TiSi2 (Cmcm, film, C49) | measured | resistivity 65 μΩ cm
Tb (hexagonal, 298 K) | measured | resistivity 116 μΩ cm